Laboratory data

As measured, CdS (thick Au film on UHV-cleaved (10-10) surface, with Au) is found to have a Schottky barrier for electrons of 0.78 eV. As measured, Si (with Pd, 300 K) is found to have a Schottky barrier for electrons of 0.81 eV.